composition, source, unit cell
Ni2MnGa (non-modulated tetragonal martensite), measured, "a = 3.852 Å, c = 6.58 Å"
"Os3Be17 (Im-3, Ru3Be17 type)", measured, a = 11.342 Å
PbMoO4 (wulfenite), measured, "a = 5.44 Å, c = 12.11 Å"
"Ar (P63/mmc, β, hcp, solid, below -189.40 C)", measured, "a = 3.76 Å, c = 6.141 Å"